Experimental results

Y (P63/mmc, hcp) was studied experimentally, and its unit cell equals a = 3.63 Å, c = 5.75 Å. As measured, TiFe (Pm-3m, B2 (CsCl type), composition approximately 50 at.% Fe) is found to have a unit cell of a = 2.978 Å. As measured, Pd3Sn2 (hexagonal) is found to have a unit cell of a = 4.39 Å, c = 5.655 Å. As measured, Y2BaCuO5 (orthorhombic) is found to have a unit cell of a = 12.176 Å, b = 5.655 Å, c = 7.13 Å. As measured, MnGeO3 (orthopyroxene (enstatite type)) is found to have a unit cell of a = 19.29 Å. As (arsenolamprite, synthetic) was studied experimentally, and its unit cell equals a = 3.63 Å, b = 4.45 Å, c = 10.96 Å. GaAs (cubic) was studied experimentally, and its unit cell equals a = 5.654 Å. Tl0.64K0.36Fe1.83Se2 (I4/mmm, powder, ThCr2Si2 type) was studied experimentally, and its unit cell equals a = 3.88 Å, c = 14.05 Å. USi (FeB type) was studied experimentally, and its unit cell equals a = 7.65 Å, b = 3.9 Å, c = 5.65 Å. K(Fe0.69Al0.31)(BP2O8(OH)) (triclinic) was studied experimentally, and its unit cell equals a = 5.139 Å, b = 8.065 Å, c = 8.29 Å. As measured, Y2SiO4S is found to have a unit cell of a = 6.046 Å, b = 6.898 Å, c = 10.656 Å. Al6Si2O13 (mullite) was studied experimentally, and its unit cell equals b = 7.69 Å, c = 2.89 Å. As measured, Al2O3 (χ) is found to have a unit cell of a = 5.56 Å. Mg(BH4)2 (P6122, α) was studied experimentally, and its unit cell equals a = 10.336 Å, c = 37.089 Å. CsOsO3N was studied experimentally, and its unit cell equals a = 8.409 Å, b = 7.242 Å, c = 8.089 Å. CoSb3 (Im-3, skutterudite) was studied experimentally, and its unit cell equals a = 9.037 Å. As measured, TaS2 (P-3m1, powder, 1T, 298 K) is found to have a unit cell of a = 3.36 Å, c = 5.9 Å. As measured, Mg3Si4O10(OH)2 (talc) is found to have a unit cell of a = 5.27 Å, b = 9.12 Å, c = 18.85 Å. CuCe3SnS7 (hexagonal) was studied experimentally, and its unit cell equals a = 10.209 Å. Ba3NiRu2O9 (P63/mmc, powder, 6H perovskite, 5 K) was studied experimentally, and its unit cell equals a = 5.726 Å, c = 14.06 Å. As measured, Sb2Te3 (R-3m, 300 K) is found to have a unit cell of a = 4.275 Å, c = 30.49 Å. As measured, MoO2 is found to have a unit cell of a = 5.584 Å, b = 4.842 Å, c = 5.517 Å. Cu2ZnSn(S0.36Se0.64)4 (film) was studied experimentally, and its unit cell equals a = 5.602 Å, c = 11.14 Å. RbMnF3 (cubic) was studied experimentally, and its unit cell equals a = 4.25 Å.